{"formula": "U (Im-3m, γ, bcc, 1045 to 1173 K)", "source": "experimental", "linear thermal expansion coefficient [10⁻⁶/K]": 21.9}
{"formula": "B4C (ceramic, mean)", "source": "experimental", "linear thermal expansion coefficient [10⁻⁶/K]": 5}
{"formula": "Mo (300 K)", "source": "experimental", "linear thermal expansion coefficient [10⁻⁶/K]": 5.27}
{"formula": "LiAlSiO4 (β, along c, 298 to 1273 K)", "source": "experimental", "linear thermal expansion coefficient [10⁻⁶/K]": -17.5}
{"formula": "Nb (298 to 1273 K)", "source": "experimental", "linear thermal expansion coefficient [10⁻⁶/K]": 7.8}
{"formula": "TbB6 (mean from 293 K to the range 773-1073 K)", "source": "experimental", "linear thermal expansion coefficient [10⁻⁶/K]": 7.8}
{"formula": "La0.6Sr0.4Co0.2Fe0.8O3 (perovskite, oxygen-deficient (3-delta))", "source": "experimental", "linear thermal expansion coefficient [10⁻⁶/K]": 13.8}
{"formula": "Ti (Im-3m, β (bcc), 1173 K)", "source": "experimental", "linear thermal expansion coefficient [10⁻⁶/K]": 11.5}
{"formula": "Al2SiO5 (andalusite, along a, 300 K)", "source": "experimental", "linear thermal expansion coefficient [10⁻⁶/K]": 12.5}
{"formula": "(Fe0.91Mn0.09)3C (polycrystal, cementite, mean from 293 K to Curie temperature, along b, 293 K)", "source": "experimental", "linear thermal expansion coefficient [10⁻⁶/K]": 7}
{"formula": "Mn0.162Ag0.838 (773 K)", "source": "experimental", "linear thermal expansion coefficient [10⁻⁶/K]": 22.33}
{"formula": "Cr2O3 (mean value)", "source": "experimental", "linear thermal expansion coefficient [10⁻⁶/K]": 7.3}
{"formula": "Al2O3 (R-3c, sapphire, along c, 293 to 1273 K)", "source": "experimental", "linear thermal expansion coefficient [10⁻⁶/K]": 9.03}
{"formula": "BaBi2B4O10 (polycrystal, crystallised glass, 640 C 24 h, 293 to 573 K)", "source": "experimental", "linear thermal expansion coefficient [10⁻⁶/K]": 7.79}
{"formula": "Ti (298 to 473 K)", "source": "experimental", "linear thermal expansion coefficient [10⁻⁶/K]": 9.1}
{"formula": "CaMg0.93Fe0.07SiO4 (olivine, mean over high-temperature range, along c)", "source": "experimental", "linear thermal expansion coefficient [10⁻⁶/K]": 11.3}
{"formula": "NdOs4P12 (Im-3, skutterudite, 100 to 300 K)", "source": "experimental", "linear thermal expansion coefficient [10⁻⁶/K]": 5.8}
{"formula": "BaSO4 (barite, along c, 298 K)", "source": "experimental", "linear thermal expansion coefficient [10⁻⁶/K]": 14.9}
{"formula": "GaPO4 (GaPO-34, CHA-type, along a, 260 to 460 K)", "source": "experimental", "linear thermal expansion coefficient [10⁻⁶/K]": 2.15}
{"formula": "Fe (polycrystal, technically pure iron, 273 to 373 K)", "source": "experimental", "linear thermal expansion coefficient [10⁻⁶/K]": 12.5}
{"formula": "W (mean up to 100 C)", "source": "experimental", "linear thermal expansion coefficient [10⁻⁶/K]": 4.6}
{"formula": "MgAl2O4 (ceramic, 98.5% dense, 298 to 1873 K)", "source": "experimental", "linear thermal expansion coefficient [10⁻⁶/K]": 10}
{"formula": "Ir0.7504Os0.1264Pt0.1232 (well-annealed alloy, provisional value, 2100 K)", "source": "experimental", "linear thermal expansion coefficient [10⁻⁶/K]": 9.2}
{"formula": "CrO2 (along c, 298 to 563 K)", "source": "experimental", "linear thermal expansion coefficient [10⁻⁶/K]": -10.3}